Measured properties

composition & method & work function [eV] \\
\hline
V2O5 (film, polycrystalline) & experiment & 7 \\
W (approximate) & experiment & 4.53 \\
Fe & experiment & 4.75 \\
W ((112) face) & experiment & 4.7 \\
GaAs ((110) face, 1e+19 carriers per cm³, p-type, Zn-doped, local work function, cleaved in UHV, 298 K) & experiment & 4.8 \\
Fe (β) & experiment & 4.72 \\
SnO2 (film, conductive film sprayed from SnCl2 on hot Pyrex) & experiment & 4.79 \\
Mo & experiment & 4.56 \\
W & experiment & 4.65 \\
Nb (one particular crystal face) & experiment & 4.02 \\
W ((001) face) & experiment & 4.93 \\
SiC & experiment & 3.95 \\
LaB6 (Richardson constant 73 A/cm2K2) & experiment & 2.68 \\
Pd (polycrystal, Richardson value with fitted prefactor) & experiment & 5 \\
W (bcc, average over whole emitter tip surface) & experiment & 4.5 \\
Rh ((100) face) & experiment & 5.3 \\